Na0.95Ca0.05Al1.05Si2.95O8 (at 589 nm, albite, greatest principal value) | experimental | refractive index 1.5
Fe2SiO4 (at 589 nm, olivine, middle principal value) | experimental | refractive index 1.9
Ca4Al2Fe2O10 (at 589 nm, orthorhombic, middle principal value) | experimental | refractive index 2
KCl (infrared) | experimental | refractive index 1.5
Y3Sc2Ga3O12 (Ia-3d, garnet, Nd,Cr-doped laser crystal) | experimental | refractive index 2
PbO2 (P42/mnm, plattnerite, in the basal plane) | experimental | refractive index 2.3
Ca2Mg0.4Al1.2Si1.4O7 (at 589 nm, melilite, in the basal plane) | experimental | refractive index 1.7
ZrSiO4 (I41/amd, at 589 nm, zircon, synthetic, in the basal plane) | experimental | refractive index 1.9
SiO2 (powder, pigment, mean index) | experimental | refractive index 1.6
BeO (at 589 nm, mean index) | experimental | refractive index 1.7
CaCO3 (at 500 nm, aragonite, greatest principal value) | experimental | refractive index 1.7
Lu3Al5O12 (at 589 nm, garnet) | experimental | refractive index 1.8